Measured properties

- LiTaO3 (trigonal 3m): piezoelectric coefficient d15 (experimental) 26 pC/N
- LiNbO3 (R3c): piezoelectric coefficient d15 (experimental) 69 pC/N